formula, source, unit cell
"GaAs (Ga-rich crystal, 300 K)", experimental, a = 5.653 Å
Fe3C (cementite), experimental, "a = 4.523 Å, b = 5.088 Å, c = 6.743 Å"
"Fe2CuO4 (Fd-3m, spinel)", experimental, a = 8.39 Å
"WP (MnP type (B31), Pbnm setting)", experimental, "a = 6.219 Å, b = 5.717 Å, c = 3.238 Å"
"Nd2O2SO4 (powder, orthorhombic)", experimental, c = 13.36 Å
"Tl2Ba2CuO6 (orthorhombic, A2aa setting)", experimental, "a = 5.468 Å, b = 5.472 Å, c = 23.238 Å"
"PCl3 (orthorhombic, frozen solid)", experimental, "a = 8.042 Å, b = 9.369 Å, c = 6.079 Å"
CrPS4, experimental, "a = 10.871 Å, b = 7.254 Å, c = 6.14 Å"